Laboratory data

Task: give the experimental result for LiCl (Fm-3m, NaCl structure, 290 K).
Answer: electronic permittivity 2.75

Q: What electronic permittivity has been measured for InP?
A: 9.56.

Task: give the experimental result for SiC (α, square of refractive index).
Answer: electronic permittivity 6.7

Task: give the experimental result for KCl (square of refractive index).
Answer: electronic permittivity 2.2

Q: What electronic permittivity has been measured for Ti2O3 (along c)?
A: 27.7.

Task: give the experimental result for SrF2 (Fm-3m, fluorite, 80 K).
Answer: electronic permittivity 2.07

Q: What electronic permittivity has been measured for AgCl?
A: 3.97.

Task: give the experimental result for Al2O3 (R-3c, 300 K).
Answer: electronic permittivity 3.1